compound & method & unit cell \\
\hline
WO3 (monoclinic, 293 K) & experiment & a = 7.274 Å, b = 7.501 Å \\
Li8PtO6 (R-3, Li8SnO6 type) & experiment & a = 5.415 Å, c = 15.014 Å \\